Task: give the experimental result for AuGa (MnP type (B31), Pbnm setting).
Answer: unit cell a = 6.397 Å, b = 6.267 Å, c = 3.421 Å

Task: give the experimental result for Co20Ti3B6 (Fm-3m, Cr23C6 type (tau)).
Answer: unit cell a = 10.542 Å

Task: give the experimental result for CaNH4P3O9 (monoclinic).
Answer: unit cell a = 7.446 Å, b = 12.461 Å, c = 10.05 Å

Task: give the experimental result for UAs (Fm-3m, NaCl type).
Answer: unit cell a = 5.78 Å

Q: What unit cell has been measured for Cs4SiSe4 (cubic)?
A: a = 14.147 Å.

Task: give the experimental result for KH (fcc).
Answer: unit cell a = 5.708 Å

Q: What unit cell has been measured for SiC (P63mc, α, hexagonal, polytype uncertain)?
A: a = 3.08 Å.

Q: What unit cell has been measured for AgGaTe2 (I-42d, chalcopyrite, 298 K)?
A: a = 6.29 Å, c = 11.95 Å.

Task: give the experimental result for NaFeCl4.
Answer: unit cell a = 10.34 Å, b = 9.88 Å, c = 6.235 Å

Task: give the experimental result for CoCl2(H2O)2.
Answer: unit cell b = 8.575 Å

Task: give the experimental result for FeTe (P4/nmm, C38).
Answer: unit cell a = 3.829 Å, c = 6.288 Å

Q: What unit cell has been measured for BaZr0.8Y0.2O3 (Pm-3m, ceramic, cubic perovskite, oxygen-deficient, O3-delta)?
A: a = 4.222 Å.

Q: What unit cell has been measured for Ba2Ho2Cu1.1Pt0.9O8 (Pcmn setting)?
A: a = 10.303 Å, b = 5.668 Å, c = 13.178 Å.

Task: give the experimental result for BaYb0.5Pa0.5O3 (Fm-3m, (NH4)3FeF6 type).
Answer: unit cell a = 8.678 Å

Q: What unit cell has been measured for Rb (Im-3m, bcc)?
A: a = 5.59 Å.

Q: What unit cell has been measured for Dy0.6Er0.4Al2?
A: a = 7.82 Å.

Task: give the experimental result for Zr0.9Y0.2O2.1 (ceramic, cubic, nominal composition).
Answer: unit cell a = 5.141 Å

Task: give the experimental result for Ag2Se (cubic).
Answer: unit cell a = 5.006 Å

Q: What unit cell has been measured for LiZn0.5Mn1.5O4 (Fd-3m, spinel)?
A: a = 8.19 Å.

Q: What unit cell has been measured for K0.51ZrSe2?
A: a = 3.772 Å.

Q: What unit cell has been measured for Lu2SiO5 (monoclinic B2/b, B2/b setting, monoclinic angle is gamma)?
A: a = 14.277 Å, b = 10.246 Å, c = 6.64 Å.

Q: What unit cell has been measured for RbClO4 (F-43m, cubic KClO4 type, form stable above 279 C)?
A: a = 7.7 Å.

Q: What unit cell has been measured for LaNi5 (powder, minority phase in La-Mg-Ni alloy)?
A: c = 3.986 Å.

Q: What unit cell has been measured for BaFe4As12 (Im-3, filled skutterudite)?
A: a = 8.398 Å.